Experimental results

In the laboratory, Pd77.5Cu6Si16.5 (amorphous) shows a bulk modulus of 167.8 GPa.

According to lab measurements, Th (from single-crystal elastic constants, 240 K) has a bulk modulus of 57.7 GPa.

In the laboratory, ReO3 (low-pressure phase, below 0.4 GPa) shows a bulk modulus of 192 GPa.

In the laboratory, Fe (298 K) shows a bulk modulus of 165 GPa.

In the laboratory, KCl (298 K) shows a bulk modulus of 17.7 GPa.

In the laboratory, Al2SiO5 (Pnma, sillimanite, isothermal, K' refined as 4(3)) shows a bulk modulus of 171 GPa.

According to lab measurements, Ta (fiber) has a bulk modulus of 196.5 GPa.

In the laboratory, KNbO3 (orthorhombic, isothermal, Murnaghan fit to 12 GPa, 300 K) shows a bulk modulus of 143 GPa.

According to lab measurements, Pu (I4/mmm, δ' (bct), 750 K) has a bulk modulus of 27 GPa.

In the laboratory, Al (298 K) shows a bulk modulus of 73.16 GPa.

According to lab measurements, RbBr (Fm-3m, rock-salt) has a bulk modulus of 15.9 GPa.

In the laboratory, Si (Fd-3m, diamond) shows a bulk modulus of 99.8 GPa.